{"formula": "MoAs2 (NbAs2 type, monoclinic)", "source": "measured", "monoclinic angle β [°]": 119.37}
{"formula": "PbVS3 (monoclinic, nominal formula of misfit layer compound)", "source": "measured", "monoclinic angle β [°]": 98.83}
{"formula": "KAsO3 (β)", "source": "measured", "monoclinic angle β [°]": 96.37}
{"formula": "NaHCO3(H3BO3)(H2O)2 (qilianshanite)", "source": "measured", "monoclinic angle β [°]": 100.46}
{"formula": "MnMoO4 (α)", "source": "measured", "monoclinic angle β [°]": 106.17}
{"formula": "Zn3(BO3)2", "source": "measured", "monoclinic angle β [°]": 97.53}
{"formula": "Al2Si2O5(OH)4 (halloysite)", "source": "measured", "monoclinic angle β [°]": 101.9}
{"formula": "Er3Ni19B10 (298 K)", "source": "measured", "monoclinic angle β [°]": 91.05}
{"formula": "S (γ-S7, 163 K)", "source": "measured", "monoclinic angle β [°]": 102.08}
{"formula": "Cs2(UO2)2(V2O8)", "source": "measured", "monoclinic angle β [°]": 106.1}
{"formula": "(NH4)2PO3F(H2O)", "source": "measured", "monoclinic angle β [°]": 98.42}
{"formula": "MoO2 (monoclinic)", "source": "measured", "monoclinic angle β [°]": 119.37}
{"formula": "NaCu2(SO4)2(OH)(H2O) (natrochalcite)", "source": "measured", "monoclinic angle β [°]": 112.9}
{"formula": "Nd(OH)2NO3(H2O) (powder)", "source": "measured", "monoclinic angle β [°]": 113.73}
{"formula": "LiFe(WO4)2", "source": "measured", "monoclinic angle β [°]": 90.3}
{"formula": "Ni4B3 (monoclinic mC28)", "source": "measured", "monoclinic angle β [°]": 103.32}
{"formula": "Al2(OH)2GeO4", "source": "measured", "monoclinic angle β [°]": 111}
{"formula": "Tl5.8As15.4S26 (imhofite)", "source": "measured", "monoclinic angle β [°]": 108.28}
{"formula": "Cd(IO3)2 (powder, ζ)", "source": "measured", "monoclinic angle β [°]": 91.12}
{"formula": "YP5O14 (type II)", "source": "measured", "monoclinic angle β [°]": 91.28}
{"formula": "ThSiO4 (huttonite)", "source": "measured", "monoclinic angle β [°]": 104.92}
{"formula": "Pb0.5Ti5Se8 (monoclinic)", "source": "measured", "monoclinic angle β [°]": 104.09}
{"formula": "NaLiV2O6 (diopside type)", "source": "measured", "monoclinic angle β [°]": 108.95}
{"formula": "FeAsS (arsenopyrite type, 298 K)", "source": "measured", "monoclinic angle β [°]": 112.3}
{"formula": "HKMg2B12O16(OH)10(H2O)4 (kaliborite)", "source": "measured", "monoclinic angle β [°]": 99.9}
{"formula": "AlSeCl (monoclinic)", "source": "measured", "monoclinic angle β [°]": 94}
{"formula": "CdYb4S7 (monoclinic)", "source": "measured", "monoclinic angle β [°]": 105.48}
{"formula": "CuHo3.33Pb1.5Se7 (monoclinic)", "source": "measured", "monoclinic angle β [°]": 104.58}
{"formula": "N2H5ClO4", "source": "measured", "monoclinic angle β [°]": 113.09}
{"formula": "Na2Fe2Al(PO4)3 (wyllieite)", "source": "measured", "monoclinic angle β [°]": 114.52}
{"formula": "CaNa2(SO4)2 (glauberite)", "source": "measured", "monoclinic angle β [°]": 112}
{"formula": "(Co(NH3)6)2P4O13(H2O)5", "source": "measured", "monoclinic angle β [°]": 112.23}